Reported measurements

Task: give the experimental result for Fe3(PO4)2(OH)2(H2O)6 (ferrostrunzite, Fe2+, component S5, for Fe, 22 K).
Answer: hyperfine field 89 kOe

Q: What hyperfine field has been measured for Hf0.1Zr0.9Fe2 (for Hf)?
A: 200 kOe.

Q: What hyperfine field has been measured for Rb2FeF5 (Pnma, for Fe)?
A: 420 kOe.

Q: What hyperfine field has been measured for KNiF3 (for Ni, 4.2 K)?
A: 60 kOe.

Task: give the experimental result for ZnO (Fe3+ impurity in ZnO host, for Fe, 290.4 K).
Answer: hyperfine field 490 kOe

Task: give the experimental result for La0.5Ca0.5Mn0.99Fe0.01O3 (ferromagnetic phase, zero field after 50 kOe field cooling, for Fe, 4.2 K).
Answer: hyperfine field 503 kOe

Task: give the experimental result for Fe3Si (Fe site II, for Fe).
Answer: hyperfine field 195 kOe

Q: What hyperfine field has been measured for CaFeF5 (average value, for Fe, 4 K)?
A: 440 kOe.